Laboratory data

Task: give the experimental result for Kr (solid, direct).
Answer: band gap 11.6 eV

Q: What band gap has been measured for Cs3Sb (film, cubic, p-type, slight Sb excess, 298 K)?
A: 1.6 eV.

Task: give the experimental result for KBr (Fm-3m, NaCl type).
Answer: band gap 7.8 eV

Task: give the experimental result for CuFeO2 (p-type).
Answer: band gap 1.5 eV